Reported measurements

Researchers measured Dy (hexagonal, onset of helimagnetic order) and found that its Néel temperature is 179 K.
When YbCrO3 (Cr sublattice, canted) is measured, the Néel temperature is 118 K.
Researchers measured KCrF3 and found that its Néel temperature is 46 K.
When HoMnO3 (hexagonal, Mn3+ ordering) is measured, the Néel temperature is 75 K.
Researchers measured CrS1.19 (P63/mmc, NiAs type, also has a Curie point at 305 K) and found that its Néel temperature is 160 K.
Researchers measured CeAl2 (modulated magnetic ordering) and found that its Néel temperature is 3.9 K.
Researchers measured La2CuO4 (powder, annealed 500 C in Ar/air 80/20) and found that its Néel temperature is 260 K.
When Dy3Al5O12 (Ia-3d, garnet, from specific heat maximum) is measured, the Néel temperature is 2.5 K.
When CeMg (Pm-3m, CsCl type) is measured, the Néel temperature is 20 K.
Researchers measured MnHg (Pm-3m) and found that its Néel temperature is 460 K.
When Er2PdSi3 is measured, the Néel temperature is 8 K.
When LaVO3 (P21/c, perovskite) is measured, the Néel temperature is 145 K.